By experiment, one obtains for ZnO (wurtzite) a piezoelectric coefficient e15 of -0.48 C/m². Measurements on GaN (P63mc, wurtzite, 298 K) yield a piezoelectric coefficient e15 of -0.3 C/m². Measurements on PbTiO3 yield a piezoelectric coefficient e15 of 3.9 C/m². By experiment, one obtains for Sr0.5Ba0.5Nb2O6 (tetragonal (4mm)) a piezoelectric coefficient e15 of 5.2 C/m². By experiment, one obtains for PbMg0.2233Nb0.4467Ti0.33O3 (domain-engineered multidomain, (001) cut, macroscopic 4mm, 298 K) a piezoelectric coefficient e15 of 10 C/m².